Experimental results

When Cr7C3 (P31c, trigonal) is measured, the unit cell is a = 13.98 Å, c = 4.523 Å.

When TaSe2 (P63/mmc, 4Hb) is measured, the unit cell is a = 3.46 Å, c = 25.188 Å.

When AgBr (Fm-3m) is measured, the unit cell is a = 5.774 Å.

Researchers measured Mn3Zn0.96N (Pm-3m, polycrystal, antiperovskite, paramagnetic cubic phase, 298 K) and found that its unit cell is a = 3.9 Å.

When CuBi2O4 (P4/ncc) is measured, the unit cell is a = 8.51 Å, c = 5.814 Å.

Researchers measured MoC0.75 (Fm-3m, B1, rapidly quenched from the melt) and found that its unit cell is a = 4.278 Å.

When Na6K2(Al6Si6O24)(SO4)(H2O)2 (pitiglianoite, hexagonal supercell) is measured, the unit cell is c = 5.221 Å.

Researchers measured CaTiO3 (GdFeO3-type orthorhombic perovskite, 298 K) and found that its unit cell is a = 5.378 Å, b = 5.442 Å, c = 7.64 Å.

When Pu (alpha) is measured, the unit cell is a = 6.185 Å, b = 4.828 Å, c = 10.98 Å.

Researchers measured La10Si5.4Fe0.6O26.7 (P63/m, apatite) and found that its unit cell is a = 9.732 Å, c = 7.22 Å.

When Na3P3O9(H2O) is measured, the unit cell is a = 8.5 Å, b = 13.189 Å, c = 7.558 Å.

Researchers measured EuS and found that its unit cell is a = 5.969 Å.

When H2O (Fd-3m, ice Ic) is measured, the unit cell is a = 6.35 Å.

Researchers measured Fe3.5B (tetragonal) and found that its unit cell is a = 8.62 Å, c = 4.28 Å.

Researchers measured CaAl2Si4O12(H2O)4 (laumontite, natural mineral, ideal formula) and found that its unit cell is a = 14.737 Å, b = 13.066 Å, c = 7.55 Å.

Researchers measured NiCr2O4 (cubic) and found that its unit cell is a = 8.318 Å.

When ScVO4 (I41/amd, zircon) is measured, the unit cell is a = 6.775 Å, c = 6.136 Å.

When Tl0.85Cr0.15Sr2CaCu2O7 (polycrystal, Tl-1212) is measured, the unit cell is a = 3.82 Å, c = 12.019 Å.

When Rh2Y (Fd-3m, C15 Cu2Mg type) is measured, the unit cell is a = 7.488 Å.

When SiO2 (fibrous, orthorhombic, 293 K) is measured, the unit cell is a = 4.7 Å, b = 5.2 Å, c = 8.4 Å.

Researchers measured PbSe (cubic) and found that its unit cell is a = 6.152 Å.

When Fe2NiO4 (Fd-3m, spinel) is measured, the unit cell is a = 8.36 Å.

Researchers measured Ni50Mn40Sn10 (Fm-3m, L2_1 austenite) and found that its unit cell is a = 5.965 Å.

Researchers measured Co3O4 (cubic) and found that its unit cell is a = 8.084 Å.